When SiC (33R, indirect, exciton energy gap (exciton binding energy not added), low temperature, optical absorption and luminescence) is measured, the band gap is 3.0 eV.

Researchers measured AlP (F-43m, zincblende, indirect, 6 K) and found that its band gap is 2.53 eV.

When ZnSe (cubic (Td), direct) is measured, the band gap is 2.82 eV.

Researchers measured GaAs0.8894N0.0106Sb0.1 (film, direct, E0 transition, spectroscopic ellipsometry) and found that its band gap is 1.18 eV.

When Ca2Pb (Pnma, PbCl2 type) is measured, the band gap is 0.46 eV.

When ZnS (hexagonal, direct, 300 K) is measured, the band gap is 3.58 eV.

When GaN (cubic, direct, extrapolated to 0 K, 0 K) is measured, the band gap is 3.28 eV.

When CeO2 is measured, the band gap is 3.78 eV.